Measured properties

ErFe4B (against alpha-Fe, 2c site, for Fe, 77 K) | measured | isomer shift -0.04 mm/s